composition	piezoelectric coefficient d16 (lab-measured) [pC/N]
Li2SO4(H2O) (monoclinic, class 2, 298 K)	-2
Li2SO4(H2O)	-3.1